compound, source, band gap [eV]
"TiO2 (P42/mnm, rutile, in the basal plane)", experimental, 3.0